Q: What formation enthalpy has been measured for Th3Si5 (hexagonal, 298 K)?
A: -486.2 kJ/mol.

Task: give the experimental result for C (diamond, relative to graphite, 298 K).
Answer: formation enthalpy 1.895 kJ/mol

Task: give the experimental result for ScCl3 (298 K).
Answer: formation enthalpy -944.8 kJ/mol

Q: What formation enthalpy has been measured for VC (298 K)?
A: -100.83 kJ/mol.

Task: give the experimental result for CaH2 (298 K).
Answer: formation enthalpy -174.3 kJ/mol

Task: give the experimental result for WO2.96 (298 K).
Answer: formation enthalpy -835 kJ/mol

Task: give the experimental result for SrH2 (298 K).
Answer: formation enthalpy -180.5 kJ/mol

Task: give the experimental result for CsClO3 (298.15 K).
Answer: formation enthalpy -412 kJ/mol

Q: What formation enthalpy has been measured for CaPb?
A: -119.7 kJ/mol.

Q: What formation enthalpy has been measured for TcO2?
A: -431 kJ/mol.

Q: What formation enthalpy has been measured for Fe2SiO4 (fayalite, 298.15 K)?
A: -1478.2 kJ/mol.

Task: give the experimental result for TiO (298 K).
Answer: formation enthalpy -543 kJ/mol